Reported measurements

Q: What refractive index has been measured for NaAl(SO4)2(H2O)6 (at 589 nm, tamarugite, least principal value)?
A: 1.484.